composition, source, formation enthalpy [kcal/mol]
(NH4)3PO4 (298 K), lab-measured, -401.8
"DyCl3 (β, 298 K)", lab-measured, -237.8
MgSO4, lab-measured, -300.9
Ce3S4 (298 K), lab-measured, -395
Al(NO3)3(H2O)6, lab-measured, -680.7
Cs2O4, lab-measured, -137.64
KBrO3 (298 K), lab-measured, -81.58
K2Mn(SO4)2(H2O)4 (298 K), lab-measured, -884
PbCO3 (cerussite), lab-measured, -167.2
"TaSi2 (P6222, CrSi2 type, 298 K)", lab-measured, -27.9
TiS (298 K), lab-measured, -65
AlF3 (298 K), lab-measured, -360.8